Experimental results

In the laboratory, Sn (tetragonal, 263 K) shows a density of 7.3 g/cm³.
In the laboratory, KHSO4 (mercallite) shows a density of 2.3 g/cm³.
In the laboratory, MgS (cubic, 298 K) shows a density of 2.7 g/cm³.
According to lab measurements, Rb2Mn(SeO4)2(H2O)6 has a density of 2.7 g/cm³.
According to lab measurements, Zn(OH)2 has a density of 3.1 g/cm³.
In the laboratory, TiO2 (I41/amd, anatase) shows a density of 3.9 g/cm³.
In the laboratory, CaSO4(H2O)0.5 (α-hemihydrate) shows a density of 2.8 g/cm³.
In the laboratory, Pb (195 K) shows a density of 11 g/cm³.
In the laboratory, ZnS (F-43m, sphalerite, specific gravity of natural mineral) shows a density of 4 g/cm³.
According to lab measurements, Ti (commercially pure, grade 1, 298 K) has a density of 4.5 g/cm³.
In the laboratory, Pm2O3 (Ia-3, C-form (cubic)) shows a density of 6.8 g/cm³.
According to lab measurements, Co56Ta9B35 (amorphous) has a density of 9.3 g/cm³.